compound, source, unit cell
"Ba8Ag6Ge40 (clathrate type I, 298 K)", measured, a = 10.847 Å